Laboratory data

Task: give the experimental result for HfO2.
Answer: formation enthalpy -1110 kJ/mol

Q: What formation enthalpy has been measured for CoS2 (298 K)?
A: -153 kJ/mol.

Task: give the experimental result for ZnSe (α, measured at 707 K, recalculated to 298 K, 298 K).
Answer: formation enthalpy -177 kJ/mol

Q: What formation enthalpy has been measured for NaNO3 (298 K)?
A: -468 kJ/mol.

Q: What formation enthalpy has been measured for NaNO3 (298 K)?
A: -465 kJ/mol.

Q: What formation enthalpy has been measured for ZrI4 (cubic, 298 K)?
A: -489 kJ/mol.

Q: What formation enthalpy has been measured for H3PO4?
A: -1280 kJ/mol.

Task: give the experimental result for FeOOH (goethite, 298.15 K).
Answer: formation enthalpy -563 kJ/mol

Q: What formation enthalpy has been measured for NbO2?
A: -794 kJ/mol.

Q: What formation enthalpy has been measured for CdS (298.16 K)?
A: -144 kJ/mol.

Q: What formation enthalpy has been measured for Tl2O (298 K)?
A: -175 kJ/mol.

Q: What formation enthalpy has been measured for SrBr2(H2O)2?
A: -1330 kJ/mol.

Q: What formation enthalpy has been measured for LiBF4 (298 K)?
A: -1880 kJ/mol.

Task: give the experimental result for Cu3TlS2 (298 K).
Answer: formation enthalpy -159 kJ/mol

Task: give the experimental result for FeCl3(H2O)6 (298 K).
Answer: formation enthalpy -2230 kJ/mol

Task: give the experimental result for UO3 (γ, orthorhombic, 298 K).
Answer: formation enthalpy -1220 kJ/mol